Reported measurements

Q: What work of adhesion has been measured for HfB2 (liquid metal, in argon, with Fe)?
A: 1.5 J/m².

Q: What work of adhesion has been measured for Al2O3 (solid metal, with Fe, 1373 K)?
A: 0.76 J/m².